Reported measurements

Researchers measured CaF2 (at 33000 nm, fluorite, residual-ray band) and found that its reflectance is 83 %.
When V (at 9000 nm) is measured, the reflectance is 92 %.
When Bi2S3 (at 700 nm, bismuthinite, minimum) is measured, the reflectance is 36 %.
Researchers measured Cr (film, at 600 nm, normal incidence, mirror coating) and found that its reflectance is 62 %.